Values from experiment

[lab-measured] Cr2O3 (3p, for Cr): core-level binding energy = 45.6 eV
[lab-measured] Ir (4p1/2, for Ir): core-level binding energy = 577.8 eV
[lab-measured] TiO2 (film, 2p, UV-treated film with oxygen vacancies, for Ti): core-level binding energy = 458.94 eV
[lab-measured] K2SO4 (S 2p, for S): core-level binding energy = 168.9 eV